compound & method & elastic constant C12 [GPa] \\
\hline
Y3Al5O12 & experiment & 111 \\
BaSO4 (barite, 298 K) & experiment & 47.9 \\
Se (trigonal, 300 K) & experiment & 7.1 \\
InAs (F-43m, zincblende, n-type, 298 K) & experiment & 45.26 \\